Values from experiment

According to lab measurements, MgB2 (P6/mmm, AlB2 type, along c, 298 K) has a linear thermal expansion coefficient of 11.4 10⁻⁶/K.
In the laboratory, Pr (P63/mmc, hcp, along c) shows a linear thermal expansion coefficient of 11.3 10⁻⁶/K.
According to lab measurements, FeS2 (cubic, 298 K) has a linear thermal expansion coefficient of 8.78 10⁻⁶/K.
In the laboratory, Se (hexagonal, 293 K) shows a linear thermal expansion coefficient of 37.8 10⁻⁶/K.
In the laboratory, B shows a linear thermal expansion coefficient of 6 10⁻⁶/K.
In the laboratory, LiNbO3 (trigonal, along c, 300 K) shows a linear thermal expansion coefficient of 4.1 10⁻⁶/K.
In the laboratory, C (polycrystal, graphite, pyrolytic graphite, as deposited below 2500 C, along c) shows a linear thermal expansion coefficient of 23.7 10⁻⁶/K.
In the laboratory, Gd (298 K) shows a linear thermal expansion coefficient of 3.96 10⁻⁶/K.
In the laboratory, AlN (ceramic) shows a linear thermal expansion coefficient of 4.8 10⁻⁶/K.
In the laboratory, Sn (in the basal plane, 4 K) shows a linear thermal expansion coefficient of -0.01 10⁻⁶/K.
In the laboratory, Fe3C (cementite) shows a linear thermal expansion coefficient of 12.5 10⁻⁶/K.
According to lab measurements, ZrO2 (ceramic, cubic, average) has a linear thermal expansion coefficient of 11 10⁻⁶/K.
According to lab measurements, Si3N4 (crystalline, 293 K) has a linear thermal expansion coefficient of 0.8 10⁻⁶/K.
In the laboratory, NiFe2O4 (Fd-3m, spinel, bulk) shows a linear thermal expansion coefficient of 10 10⁻⁶/K.
In the laboratory, Rh (Fm-3m, cubic close packed, 773 K) shows a linear thermal expansion coefficient of 9.8 10⁻⁶/K.
According to lab measurements, PbTe (303 K) has a linear thermal expansion coefficient of 20.4 10⁻⁶/K.
According to lab measurements, Mg4Al10Si2O23 (sapphirine) has a linear thermal expansion coefficient of 8.2 10⁻⁶/K.
According to lab measurements, Co (373 to 473 K) has a linear thermal expansion coefficient of 13.6 10⁻⁶/K.
According to lab measurements, Ca0.98Mn0.87Mg0.10SiO4 (glaucochroite, Pbnm setting, along a, 298 to 1073 K) has a linear thermal expansion coefficient of 10.5 10⁻⁶/K.
According to lab measurements, Sn (I41/amd, β (white), in the basal plane, 273 to 293 K) has a linear thermal expansion coefficient of 15.83 10⁻⁶/K.
In the laboratory, Au (fcc, 300 to 1000 K) shows a linear thermal expansion coefficient of 15 10⁻⁶/K.
According to lab measurements, Ir0.753Pt0.247 (polycrystal, 2073 K) has a linear thermal expansion coefficient of 9.57 10⁻⁶/K.
In the laboratory, Al (polycrystal, 99.5% purity, sand cast, 293 to 373 K) shows a linear thermal expansion coefficient of 24 10⁻⁶/K.
In the laboratory, Y3Al5O12 (Ia-3d, along [100]) shows a linear thermal expansion coefficient of 8.2 10⁻⁶/K.
In the laboratory, W (polycrystal, cold-worked rod, not annealed, 273 to 773 K) shows a linear thermal expansion coefficient of 4.98 10⁻⁶/K.
According to lab measurements, As (R-3m, α (grey), along c, 293 to 473 K) has a linear thermal expansion coefficient of 47.2 10⁻⁶/K.
In the laboratory, SiO2 (amorphous, fused silica, tabulated against temperature; may be mean from near room temperature up to T, 373 K) shows a linear thermal expansion coefficient of 0.51 10⁻⁶/K.
According to lab measurements, Cu2Se (orthorhombic, phase coexisting with AgCuSe in Ag0.4Cu1.6Se crystal, along c, 295 to 373 K) has a linear thermal expansion coefficient of 26.974 10⁻⁶/K.
According to lab measurements, Sn (in the basal plane, 20 K) has a linear thermal expansion coefficient of -0.04 10⁻⁶/K.
According to lab measurements, SiC (298 to 1973 K) has a linear thermal expansion coefficient of 5.6 10⁻⁶/K.
According to lab measurements, Al6Si2O13 (ceramic, mullite, insulator ceramic, 298 to 573 K) has a linear thermal expansion coefficient of 4 10⁻⁶/K.
According to lab measurements, Os (powder, hexagonal, along c, 323 K) has a linear thermal expansion coefficient of 5.9 10⁻⁶/K.